Values from experiment

compound	cohesive energy (measured) [kcal/mol]
CaI2 (298 K)	227.5
Er (sublimation enthalpy at 25 C, 298 K)	72.6
Na (bcc, sublimation heat at 0 K, 0 K)	26
U (sublimation enthalpy at 298 K, 298 K)	126.3
Ho	72.3
As (standard enthalpy of formation of gaseous atoms)	72.3
Yb (heat of sublimation at 25 C, 298 K)	36.473
Sr (heat of atomization at 25 C, 298 K)	39.1
V (heat of sublimation at 25 C, 298 K)	121.9
KCl (298 K)	153.1
In (tetragonal, enthalpy of atomization, 298 K)	58
Rh (heat of atomization)	133.1
Mo (heat of atomisation at 298 K, 298 K)	157.3
S (enthalpy of atomisation at 298 K, 298 K)	65.7
Na (enthalpy of sublimation)	25.9
LiF (atomization enthalpy at 298.15 K, 298.15 K)	203.6